{"formula": "Ca3Al2O6 (cubic, 273 to 1073 K)", "source": "experimental", "linear thermal expansion coefficient [10⁻⁶/K]": 10}
{"formula": "U (orthorhombic, along a)", "source": "experimental", "linear thermal expansion coefficient [10⁻⁶/K]": 25.3}
{"formula": "Ag (approximate)", "source": "experimental", "linear thermal expansion coefficient [10⁻⁶/K]": 20}
{"formula": "TlCl (cubic, 293 to 333 K)", "source": "experimental", "linear thermal expansion coefficient [10⁻⁶/K]": 53}
{"formula": "Sb (500 K)", "source": "experimental", "linear thermal expansion coefficient [10⁻⁶/K]": 10.5}
{"formula": "In3Y (400 K)", "source": "experimental", "linear thermal expansion coefficient [10⁻⁶/K]": 18.9}
{"formula": "AgCuSe (orthorhombic, along b, 295 to 473 K)", "source": "experimental", "linear thermal expansion coefficient [10⁻⁶/K]": 120.88}
{"formula": "NbN0.89 (93 to 300 K)", "source": "experimental", "linear thermal expansion coefficient [10⁻⁶/K]": 4.38}